Values from experiment

Measurements on Co(OH)2 (P-3m1, brucite type) yield a formation enthalpy of -540 kJ/mol.

Measurements on CoO (298 K) yield a formation enthalpy of -239 kJ/mol.

By experiment, one obtains for Hg2Cl2 (298 K) a formation enthalpy of -264 kJ/mol.

By experiment, one obtains for Sc(OH)3 (298 K) a formation enthalpy of -1390 kJ/mol.

Measurements on Ca3P2 (298 K) yield a formation enthalpy of -506 kJ/mol.

By experiment, one obtains for ZnTeO3 (amorphous) a formation enthalpy of -690 kJ/mol.

By experiment, one obtains for NbBr5 (orthorhombic, 298 K) a formation enthalpy of -556 kJ/mol.

By experiment, one obtains for HfO2 a formation enthalpy of -1150 kJ/mol.

Measurements on Na2B4O7(H2O)10 (borax, 298.15 K) yield a formation enthalpy of -6260 kJ/mol.

Measurements on Se2O5 yield a formation enthalpy of -408 kJ/mol.

Measurements on TiC yield a formation enthalpy of -190 kJ/mol.

By experiment, one obtains for AuF3 (298 K) a formation enthalpy of -348 kJ/mol.